Laboratory data

## YBa2Cu3O7 (oxygen content 7-delta, 298 K)
Experimental results
thermal conductivity: 2.7 W/(m K)

## Si0.75Ge0.25 (amorphous, film, sputtered film, out-of-plane, 298 K)
Experimental results
thermal conductivity: 0.76 W/(m K)

## PbTe (film, n-type thin film)
Experimental results
thermal conductivity: 2.5 W/(m K)

## Ti (99.9% pure, 173 K)
Experimental results
thermal conductivity: 26 W/(m K)

## Ag (fcc, 293 K)
Experimental results
thermal conductivity: 420 W/(m K)

## PbTe (lattice part, n-type and p-type)
Experimental results
thermal conductivity: 2 W/(m K)

## Ta (highest-purity specimen, 300 K)
Experimental results
thermal conductivity: 57 W/(m K)

## V (1100 K)
Experimental results
thermal conductivity: 41 W/(m K)